K10Zn4Ge4S17
Band gap: 3.34 eV

KBa2Ta3O10
Band gap: 3.5 eV